{"formula": "Sb2O4 (powder, specific gravity, heated for 42 h)", "source": "lab-measured", "density [g/cm³]": 6.643}
{"formula": "RbMnCrF6 (cubic)", "source": "lab-measured", "density [g/cm³]": 3.76}
{"formula": "GdVO4", "source": "lab-measured", "density [g/cm³]": 5.47}
{"formula": "Se (amorphous, black amorphous, 333 K)", "source": "lab-measured", "density [g/cm³]": 4.28}
{"formula": "PbAl2S4 (tetragonal, directly measured, not X-ray)", "source": "lab-measured", "density [g/cm³]": 4.17}
{"formula": "Ag (specific gravity)", "source": "lab-measured", "density [g/cm³]": 10.468}
{"formula": "NbN", "source": "lab-measured", "density [g/cm³]": 8.26}
{"formula": "Na2PtI6(H2O)6", "source": "lab-measured", "density [g/cm³]": 3.707}